Measured properties

formula, source, linear thermal expansion coefficient [10⁻⁶/K]
"ZrN (porosity 4.4%, 293 to 1373 K)", experimental, 7.24
"SiO2 (amorphous, mean over range, 293 to 573 K)", experimental, 0.58
"Ba3(B3O6)2 (R3, β, along c)", experimental, 36
LiNbO3 (along a), experimental, 14